Reported measurements

formula & method & density [g/cm³] \\
\hline
CaMg0.52Fe0.48(CO3)2 (R-3, ankerite) & experiment & 3.01 \\
Mg2GeO4 (spinel, 298 K) & experiment & 4.389 \\